Reported measurements

HgI2 (tetragonal, 298 K) | experimental | standard entropy 170.7 J/(mol K)
SnO (298 K) | experimental | standard entropy 54.68 J/(mol K)
NaF (298 K) | experimental | standard entropy 51.3 J/(mol K)
S (orthorhombic, 298 K) | experimental | standard entropy 31.92 J/(mol K)
NiAl3 (orthorhombic, 298 K) | experimental | standard entropy 110.7 J/(mol K)
CsBO2 (298.15 K) | experimental | standard entropy 105.38 J/(mol K)
Sr (298 K) | experimental | standard entropy 54 J/(mol K)
KBrO3 (298 K) | experimental | standard entropy 149.2 J/(mol K)
LuCl3(H2O)6 (298 K) | experimental | standard entropy 376 J/(mol K)
P (red V, 298.15 K) | experimental | standard entropy 22.853 J/(mol K)
PbO (yellow, 298 K) | experimental | standard entropy 67.36 J/(mol K)
Se (black, hexagonal, 298 K) | experimental | standard entropy 42.44 J/(mol K)